Reported measurements

Measurements on K0.5Bi0.5TiO3 (ceramic, tetragonal, X-ray density, 298 K) yield a density of 5.8 g/cm³.
By experiment, one obtains for CoF2 (P42/mnm, rutile, X-ray density, 298 K) a density of 4.6 g/cm³.
Measurements on Mo6Se8 (R-3, X-ray density from lattice parameters) yield a density of 6.8 g/cm³.
Measurements on C (graphite, highly oriented pyrolytic graphite) yield a density of 2.2 g/cm³.
Measurements on Ca10(Si2O7)2(SiO4)Cl2(OH)2 (rustumite) yield a density of 2.9 g/cm³.
Measurements on CsDySiS4 (orthorhombic, X-ray density) yield a density of 4 g/cm³.
By experiment, one obtains for CdAl2Se4 (Fd-3m, spinel, metastable high-pressure phase) a density of 5.1 g/cm³.
By experiment, one obtains for VN (Fm-3m, NaCl type) a density of 6.1 g/cm³.
By experiment, one obtains for Li2O2 a density of 2.3 g/cm³.
Measurements on NaHSi2O5(H2O) (Fdd2, grumantite, X-ray density from cell) yield a density of 2.3 g/cm³.
By experiment, one obtains for LiCa4(BN2)3 (cubic) a density of 2.6 g/cm³.
By experiment, one obtains for Mn(BF4)2(H2O)6 (hexagonal) a density of 2 g/cm³.
By experiment, one obtains for SrSO4 (288 to 298 K) a density of 4 g/cm³.
By experiment, one obtains for NH4MgPO4(H2O)6 (Pmn21, struvite, calculated X-ray density) a density of 1.7 g/cm³.
By experiment, one obtains for CuMnO2 (C2/m, crednerite) a density of 5.3 g/cm³.
Measurements on Cu (native copper mineral) yield a density of 8.8 g/cm³.